Measured properties

According to lab measurements, Al3Ti (γ) has a formation enthalpy of -142.3 kJ/mol.
In the laboratory, ZrO2 (298 K) shows a formation enthalpy of -1100.8 kJ/mol.
According to lab measurements, SiP (298 K) has a formation enthalpy of -61.9 kJ/mol.
According to lab measurements, FeS has a formation enthalpy of -100 kJ/mol.
In the laboratory, SeO3 (298.15 K) shows a formation enthalpy of -163.1 kJ/mol.
In the laboratory, BaSiO3 (298 K) shows a formation enthalpy of -1620.5 kJ/mol.
According to lab measurements, CuS (298 K) has a formation enthalpy of -48.5 kJ/mol.
According to lab measurements, S (monoclinic, 298 K) has a formation enthalpy of 0.29 kJ/mol.
According to lab measurements, Mn2TiO4 (tetragonal, 298 K) has a formation enthalpy of -1750 kJ/mol.
According to lab measurements, FeO has a formation enthalpy of -267.5 kJ/mol.
In the laboratory, ThO2 (Fm-3m, fluorite, 298 K) shows a formation enthalpy of -1226.4 kJ/mol.
In the laboratory, Na3AlF6 (monoclinic, 298 K) shows a formation enthalpy of -3312.1 kJ/mol.
According to lab measurements, Am(OH)3 (powder, hexagonal, recalculated with revised Am metal dissolution enthalpy, 298.15 K) has a formation enthalpy of -1366.8 kJ/mol.
According to lab measurements, Lu2O3 (298 K) has a formation enthalpy of -1878 kJ/mol.
According to lab measurements, Ce3S4 (298 K) has a formation enthalpy of -1652.7 kJ/mol.
According to lab measurements, (NH4)2S2O8 (298 K) has a formation enthalpy of -1648 kJ/mol.